Values from experiment

Experiment gives GdCo4B (1a site, for Gd, 4.2 K) a hyperfine field of 6.3 T.